compound, source, Vickers hardness [GPa]
"Si3N4 (ceramic, hot-pressed with about 10 wt% Y2O3 and 5 wt% Al2O3 sintering additives, 300 g load, 298 K)", experimental, 18.9
Si, experimental, 8
"ZrO2 (P42/nmc, ceramic, tetragonal, 50 kg load, 88% tetragonal at polished surface, rest mainly monoclinic)", experimental, 12.1
SiO2 (amorphous), experimental, 7